{"formula": "CaRuO3 (perovskite, for Ru)", "source": "measured", "effective paramagnetic moment [μB]": 3}
{"formula": "K2FeF5 (room-temperature effective moment, not from Curie-Weiss fit, for Fe, 298 K)", "source": "measured", "effective paramagnetic moment [μB]": 4.82}
{"formula": "DyRhIn5 (P4/mmm, HoCoGa5 type, Curie-Weiss fit above 150 K, 0.1 T, for Dy, along [001])", "source": "measured", "effective paramagnetic moment [μB]": 10.39}
{"formula": "Tb2O2Bi (polycrystal, for Tb)", "source": "measured", "effective paramagnetic moment [μB]": 9.86}
{"formula": "CsMoF6 (for Mo, 300 K)", "source": "measured", "effective paramagnetic moment [μB]": 1.66}
{"formula": "MoI3 (for Mo, 298 K)", "source": "measured", "effective paramagnetic moment [μB]": 1.4}
{"formula": "Mn0.005Ag0.995 (spin-glass alloy, clusters may enhance moment, for Mn)", "source": "measured", "effective paramagnetic moment [μB]": 4.2}
{"formula": "Cs2RhCl6 (for Rh, 293 K)", "source": "measured", "effective paramagnetic moment [μB]": 1.7}
{"formula": "KMnCl3 (β, for Mn)", "source": "measured", "effective paramagnetic moment [μB]": 5.91}
{"formula": "Mn0.088Cu0.912 (spin-glass alloy, clusters may enhance moment, for Mn)", "source": "measured", "effective paramagnetic moment [μB]": 10}
{"formula": "MoBr3 (room-temperature value, reduced by antiferromagnetic Mo-Mo coupling, for Mo, 298 K)", "source": "measured", "effective paramagnetic moment [μB]": 1.2}
{"formula": "CrAlGe (Fddd, polycrystal, TiSi2 type, for Cr)", "source": "measured", "effective paramagnetic moment [μB]": 1.89}